According to lab measurements, Mg3Al3N5 (hexagonal) has a unit cell of a = 3.257 Å, c = 26.36 Å.

According to lab measurements, FeSb (P63/mmc, NiAs type) has a unit cell of a = 4.122 Å, c = 5.163 Å.

According to lab measurements, Bi2Sr2CaCu2O8.143 (film, 1.9e+21 carriers per cm³, underdoped; oxygen content inferred from Tc) has a unit cell of c = 30.86 Å.

In the laboratory, Cs2O2 (orthorhombic) shows a unit cell of a = 4.322 Å, b = 7.517 Å, c = 6.43 Å.